Laboratory data

[experimental] SbSI (typical value, least principal value): refractive index = 2.7
[experimental] Ca7(PO4)2(SiO4)2 (at 589 nm, nagelschmidtite, least principal value): refractive index = 1.64
[experimental] MgSiO3 (at 589 nm, enstatite, trace Fe, greatest principal value): refractive index = 1.6715
[experimental] GaAs (film, at 900 nm, epitaxial single crystal): refractive index = 3.6
[experimental] Pb2SO4F2 (C2/c, at 589 nm, grandreefite, middle principal value): refractive index = 1.873
[experimental] Cs2ZnCl4 (at 589 nm, middle principal value): refractive index = 1.59
[experimental] Ir3Si5 (film, at 1549.8 nm, polycrystalline film): refractive index = 3.912
[experimental] Na2S2O6(H2O)2 (at 589 nm, orthorhombic, greatest principal value): refractive index = 1.519
[experimental] Mn2SiO3(OH)2(H2O) (Pca21, at 589 nm, nchwaningite, middle principal value): refractive index = 1.688
[experimental] CdTe (at 3390 nm): refractive index = 2.6
[experimental] SiO2 (at 589 nm, coesite (monoclinic), least principal value): refractive index = 1.594
[experimental] Ca2SiO4 (P21/c, at 589 nm, β (larnite), synthetic, least principal value): refractive index = 1.715